When Ca2Y2CO3Si4O12(H2O) (kainosite) is measured, the density is 3.5 g/cm³. When Hg (solid) is measured, the density is 14.6 g/cm³. Researchers measured Al2Th (P6/mmm, powder, AlB2 type, X-ray density) and found that its density is 6.85 g/cm³. When Fe0.5Ni0.5As2 (Pnnm, loellingite) is measured, the density is 7.28 g/cm³. Researchers measured Li4MgGe2S7 (monoclinic) and found that its density is 2.446 g/cm³. When Ba3Ge2O4Te3 (trigonal, X-ray density) is measured, the density is 5.366 g/cm³. Researchers measured Mn3Al2(SiO4)3 (Ia-3d, garnet, specific gravity calculated from unit cell) and found that its density is 4.197 g/cm³. Researchers measured In (near STP) and found that its density is 7.31 g/cm³.